Experimental results

Experiments find that CdS (film, epitaxial film) has an electron mobility of 241 cm²/(V s).

Experiments find that BP ((100) face, 1e+17 carriers per cm³, n-type, (100) crystal) has an electron mobility of 145 cm²/(V s).

Experiment gives SiC (6H, along c) an electron mobility of 80 cm²/(V s).

Experiments find that HgSe (298 K) has an electron mobility of 20000 cm²/(V s).

Experiments find that Si (Fd-3m, diamond, low doping, about 1e15 cm-3, 298 K) has an electron mobility of 1500 cm²/(V s).

Experiment gives Ga2O3 (β) an electron mobility of 150 cm²/(V s).

Experiments find that Ba8Ga16Si30 (8.7e+20 carriers per cm³, 298 K) has an electron mobility of 8.4 cm²/(V s).

Experiments find that PbTe (Fm-3m, rock-salt, 300 K) has an electron mobility of 2100 cm²/(V s).

Experiments find that Si (film, P-doped epitaxial layer, Hall, 77 K) has an electron mobility of 2859 cm²/(V s).

Experiments find that ZnO (approximate) has an electron mobility of 120 cm²/(V s).

Experiment gives GaAs (film, S-implanted annealed layer, sheet density 2e11 cm-2, 70 K) an electron mobility of 17000 cm²/(V s).

Experiment gives InP (intrinsic, 298 K) an electron mobility of 5000 cm²/(V s).

Experiments find that Si (1e+16 carriers per cm³, n-type, carriers is donor density, 300 K) has an electron mobility of 1200 cm²/(V s).

Experiment gives SiC (α (hexagonal), approximate) an electron mobility of 500 cm²/(V s).

Experiments find that Si (bulk, upper value for high-quality material) has an electron mobility of 1500 cm²/(V s).

Experiment gives CdSe (undoped, 300 K) an electron mobility of 800 cm²/(V s).